What is the bandgap of CrI3? It is around 1.2 eV.

For Cs2TeI6, E_g = 1.5 eV.